Experimental results

[measured] (NH2OH)2H2GeF6(H2O)2 (at 589 nm, least principal value): refractive index = 1.418
[measured] NaBr (at 2000 nm): refractive index = 1.616
[measured] LiYF4 (in the basal plane, 298 K): refractive index = 1.448
[measured] CaSiO3 (at 589 nm, wollastonite, triclinic, least principal value): refractive index = 1.62